According to lab measurements, Al (at 10000 nm) has a reflectance of 98 %.

According to lab measurements, FeSb2S4 (at 580 nm, berthierite, R2, polished section) has a reflectance of 39.8 %.

In the laboratory, MnWO4 (P2/c, at 589 nm, hübnerite, higher of two polarisations) shows a reflectance of 16.25 %.

According to lab measurements, Pt (at 1000 nm, native platinum mineral, mean of measurements) has a reflectance of 71 %.

In the laboratory, GaAs (at 590.4 nm, derived from measured pseudo-optical function) shows a reflectance of 35.6 %.

In the laboratory, Ag (film, at 2000 nm) shows a reflectance of 99.1 %.

According to lab measurements, La (at 435.8 nm) has a reflectance of 54 %.

According to lab measurements, Ag4SeS (at 650 nm, aguilarite, orthorhombic, read from measured dispersion curve) has a reflectance of 32 %.

In the laboratory, PbBi2S4 (Pnma, at 580 nm, galenobismutite, R2, polished section) shows a reflectance of 47.7 %.

According to lab measurements, Ti2O3 (at 589 nm, maximum of anisotropic reflectance) has a reflectance of 20.4 %.

According to lab measurements, Mg (at 600 nm, polished surface, 293 K) has a reflectance of 87.5 %.

In the laboratory, W (at 589.3 nm, derived from measured optical constants) shows a reflectance of 54 %.